Measured properties

BN (c-BN, 298 K) by measurement -> unit cell a = 3.62 Å
CaAl2Si2O8 (P63/mcm, hexagonal, synthetic) by measurement -> unit cell a = 5.1 Å, c = 14.72 Å
MnPt (P4/mmm, β', CuAu I type (L1_0), primitive tetragonal cell) by measurement -> unit cell a = 2.83 Å
Ca5(PO4)3(OH) (hydroxylapatite, hexagonal) by measurement -> unit cell a = 9.41 Å, c = 6.87 Å
Ba2YCu3O6.89 (orthorhombic) by measurement -> unit cell a = 3.88 Å, b = 3.81 Å, c = 11.63 Å
Mo2S3 by measurement -> unit cell a = 8.63 Å, b = 3.21 Å, c = 6.09 Å
V4(P2O7)3 by measurement -> unit cell a = 7.44 Å, b = 9.56 Å, c = 21.35 Å
Fe5Si3 (P63/mcm, D8_8) by measurement -> unit cell a = 6.73 Å, c = 4.7 Å
Pd0.498Au0.250Ag0.252 (homogenized at 1173 K, annealed at 873 K, 298 K) by measurement -> unit cell a = 3.98 Å
NbS2Cl2 (NbS2Cl2 type, monoclinic, F2/m setting, Z = 8) by measurement -> unit cell a = 12.6 Å
GaP (F-43m, zinc blende) by measurement -> unit cell a = 5.5 Å
Ge (diamond, cF8) by measurement -> unit cell a = 5.65 Å
ZnS (cubic) by measurement -> unit cell a = 5.41 Å
AuIn2 (Fm-3m, fluorite) by measurement -> unit cell a = 6.5 Å
Se1.1S6.9 (γ-sulphur type) by measurement -> unit cell a = 8.34 Å, b = 13.11 Å, c = 9.3 Å
NiAs2 (pararammelsbergite, 298 K) by measurement -> unit cell c = 11.42 Å